Laboratory data

Measurements on InSb (at 10600 nm, 4 K) yield a refractive index of 4. By experiment, one obtains for P4O10 (at 589 nm, O-form, orthorhombic, least principal value) a refractive index of 1.545.